{"formula": "K1.46Pb3.08Bi11.46Se21 (monoclinic)", "source": "experimental", "unit cell": "a = 31.883 Å, b = 4.186 Å, c = 17.387 Å"}
{"formula": "Ti2InC (P63/mmc)", "source": "experimental", "unit cell": "a = 3.13 Å, c = 14.06 Å"}
{"formula": "MoO2 (distorted rutile, rutile-type subcell of distorted structure)", "source": "experimental", "unit cell": "a = 4.86 Å, c = 2.79 Å"}
{"formula": "AgAsMg (cubic fluorite-like)", "source": "experimental", "unit cell": "a = 6.24 Å"}
{"formula": "NiZn (β, cP2)", "source": "experimental", "unit cell": "a = 2.92 Å"}
{"formula": "TmH3 (hexagonal, metal-sublattice pseudo-cell, H/M 2.9-3.0)", "source": "experimental", "unit cell": "a = 3.599 Å"}
{"formula": "LaPO4 (monazite)", "source": "experimental", "unit cell": "a = 6.85 Å, b = 7.07 Å, c = 6.47 Å"}
{"formula": "Ca2(H2O)2.5BeAl2Si4O13(OH)2 (I4/mcm, roggianite)", "source": "experimental", "unit cell": "a = 18.33 Å, c = 9.16 Å"}